Laboratory data

- Fe2O3 (maghemite): Curie temperature (measured) 918 K
- Gd5Si1.985Ge1.985Ga0.03 (monoclinic, lower of two magnetic ordering temperatures, first-order transition): Curie temperature (measured) 286 K
- Ni74Al16Fe10 (Fm-3m, powder, disordered fcc (γ), disordered by ball milling): Curie temperature (measured) 415 K
- CuCr2Te3I: Curie temperature (measured) 294 K